Take the band gap of SiSe2 to be around 2.4 eV.

The band gap of LaSi2 is 0 eV, as it is metallic.

What is the band gap of Tl4SiSe4? It is 1.7 eV.

Al4SiO8 has a 7.7 eV band gap.